Laboratory data

| compound | linear thermal expansion coefficient [10⁻⁶/K], experimental |
|---|---|
| NiTi (austenite) | 10 |
| Se (in the basal plane, 293 to 333 K) | 74.1 |
| Al2O3 (ceramic, 99.9% pure, 298 to 773 K) | 7.4 |
| Al5Fe2 (900 K) | 19.8 |
| BeO (in the basal plane, 1298 K) | 11 |
| Cu2V2O7 (α, orthorhombic, average, non-linear region, slight microporosity, 470 to 610 K) | -2.4 |
| SiC (1500 K) | 6.1 |
| Si (250 K) | 2.11 |
| Zn (polycrystal, chill-cast, mean over range, 293 to 693 K) | 38.7 |
| Si3N4 (film, pyrolytic from SiH4/NH3/H2, 273 to 1273 K) | 4.2 |
| (Sm0.6Sr0.4)0.99Fe0.8Co0.2O3 (oxygen content 3-delta, 373 to 1273 K) | 19.7 |
| Sr (283 K) | 22.45 |
| BaAl2Si2O8 (C2/c, monoclinic celsian, 293 to 1273 K) | 2.29 |
| HfMnMo2PO12 (ceramic, oxygen-deficient, 298 to 420 K) | -3.59 |
| Nb2C (along a) | 7 |
| Ni (99.94% pure, mean over range, 1073 to 1173 K) | 18.6 |
| Pr0.9Sr0.1Co0.2Fe0.6Al0.2O3 (ceramic, orthorhombic perovskite, in air, oxygen content 3-delta, 373 to 973 K) | 15.2 |
| ZnS (standard grade, 273 K) | 6.6 |
| Y3Fe5O12 (Ia-3d, film, garnet) | 10.35 |
| AlN (hexagonal, along c) | 4.15 |
| TiO2 (ceramic, rutile, fully dense, 298 to 1273 K) | 9 |
| Na8(Al6Si6O24)SO4 (nosean, cubic, 873 to 1173 K) | 4 |
| CdS (in the basal plane, 800 K) | 7.3 |
| CaSO4(H2O)2 (gypsum, tensor component alpha33, Cartesian axes, b unique, along x3, 298 K) | 17.99 |